{"formula": "Ag (at 10000 nm)", "source": "measured", "refractive index": 9.9}
{"formula": "Fe2(SO4)3(H2O)7 (at 589 nm, kornelite, artificial crystals, greatest principal value)", "source": "measured", "refractive index": 1.64}